According to lab measurements, USb2 (P4/nmm, Cu2Sb type) has a unit cell of a = 4.281 Å, c = 8.759 Å.
In the laboratory, Cu2FeSnS4 (stannite) shows a unit cell of a = 5.47 Å, c = 10.74 Å.
In the laboratory, EuB6 (polycrystal) shows a unit cell of a = 4.184 Å.
In the laboratory, CaMn3V4O12 (Im-3, cubic AA'3B4O12-type perovskite) shows a unit cell of a = 7.407 Å.
In the laboratory, Ti9Cu2Ru18B8 (P4/mbm, 298 K) shows a unit cell of a = 17.543 Å, c = 2.969 Å.
According to lab measurements, Ba3UFeSe6 (R-3c, K4CdCl6 type) has a unit cell of a = 12.484 Å, c = 13.926 Å.
In the laboratory, Dy2S3 (orthorhombic) shows a unit cell of a = 7.279 Å, b = 3.878 Å.
According to lab measurements, V42Fe8.3Ti25Cr24.7 (Im-3m, bcc) has a unit cell of a = 3.028 Å.
According to lab measurements, Mn0.5Zn0.5V2O4 (Fd-3m, spinel) has a unit cell of a = 8.46 Å.
According to lab measurements, C (Fd-3m, diamond, boron-doped, about 2-3% B, with vacancies, approximate, 293 K) has a unit cell of a = 3.578 Å.
According to lab measurements, Ce3PtIn11 has a unit cell of a = 4.687 Å, c = 16.842 Å.
According to lab measurements, S6(NH)2 (1,5-isomer, orthorhombic) has a unit cell of a = 7.386 Å, c = 12.828 Å.
In the laboratory, FeS (P63/mmc, NiAs type) shows a unit cell of a = 3.46 Å.
In the laboratory, Cu2OSeO3 (P213, approximate) shows a unit cell of a = 8.9 Å.
According to lab measurements, NaNpO2SO4(H2O) has a unit cell of a = 18.364 Å, b = 5.642 Å, c = 23.551 Å.
According to lab measurements, Mn11Si19 (P-4n2, 298 K) has a unit cell of a = 5.53 Å.
According to lab measurements, PtTe2 (hexagonal) has a unit cell of a = 4 Å, c = 5.19 Å.
According to lab measurements, Cs2LiYCl6 (Fm-3m, elpasolite (cubic K2NaAlF6 type)) has a unit cell of a = 10.479 Å.
According to lab measurements, N2 (P213, α) has a unit cell of a = 5.644 Å.
In the laboratory, Eu3Ni4Ga4 (Na3Pt4Ge4 type) shows a unit cell of a = 7.501 Å.
In the laboratory, PtO2 (β, orthorhombic) shows a unit cell of a = 4.486 Å, b = 4.537 Å, c = 3.138 Å.
According to lab measurements, Ag2CdGeS4 (wurtz-stannite, 300 K) has a unit cell of a = 8.044 Å, b = 6.849 Å, c = 6.593 Å.
In the laboratory, Ag3SCN(NO3)2 shows a unit cell of a = 7.6 Å, b = 7.9 Å, c = 6.5 Å.
According to lab measurements, Rb2NpF6 (orthorhombic) has a unit cell of a = 6.986 Å, b = 12.068 Å, c = 7.628 Å.
In the laboratory, Ge3N4 (P63/m, β) shows a unit cell of a = 8.032 Å, c = 3.078 Å.
In the laboratory, BaCuSb (P63/mmc, BeZrSi type) shows a unit cell of a = 4.614 Å, c = 9.412 Å.
According to lab measurements, ZrBr (R-3m, powder) has a unit cell of a = 3.503 Å, c = 28.071 Å.
In the laboratory, PbTe (Fm-3m, rock salt, 300 K) shows a unit cell of a = 6.443 Å.
According to lab measurements, Cu3Ge (ε1, distorted orthorhombic, Ag3Sn type) has a unit cell of a = 2.645 Å, b = 4.549 Å, c = 4.198 Å.
According to lab measurements, NaAl1.5As0.5(As2O7)2 (triclinic) has a unit cell of a = 7.727 Å, b = 7.118 Å, c = 4.839 Å.
In the laboratory, Cs2LiGdBr6 (Fm-3m, elpasolite (cubic K2NaAlF6 type)) shows a unit cell of a = 11.097 Å.
In the laboratory, PbTeO3 (tetragonal) shows a unit cell of c = 11.953 Å.